| compound | melting point [K], measured |
|---|---|
| Pb | 600.4 |
| NH3(H2O) (solid) | 194.15 |
| YB66 (uncertainty 100 K) | 2423 |
| SnH4 | 123.3 |
| SO2 (triple point) | 197.64 |
| SiBr4 | 278.4 |
| LiInTe2 (I-42d, tetragonal) | 935 |
| ZnSiAs2 (I-42d, chalcopyrite, approximate) | 1350 |
| Mn50Ni40Sn10 (onset of melting (solidus)) | 1188 |
| SnCl4 | 239.9 |
| U (approximate) | 1405 |
| H2 (solid, para hydrogen) | 13.8 |
| TiO2 | 2130 |
| Cu2CdSnS4 | 1190 |
| Ag2Te (γ, bcc anion sublattice) | 1223 |
| Kr (cubic) | 115.78 |
| AlAs (cubic) | 2013 |
| (NH4)2SO4 | 786 |
| BeO | 2725 |
| NbSi2 | 2223 |
| Ni50.5Mn30.4Ga19.1 (solidification temperature on cooling, to partially disordered B2' phase) | 1386 |
| Ca (Im-3m, beta, bcc) | 1115 |
| ScF3 (I) | 1803 |
| Cu2SnTe3 | 680 |
| CaAl2 (cubic) | 1353 |
| Al4B2O9 (incongruent, peritectic) | 1308 |
| Cu (phosphorus-deoxidised commercial copper) | 1356 |
| MoCl5 (NbCl5 type) | 467 |
| SiO2 | 1978 |
| H3PO4 (monoclinic) | 316 |
| Mn2SiO4 (tephroite) | 1618 |
| Li2SO4 (B) | 1132 |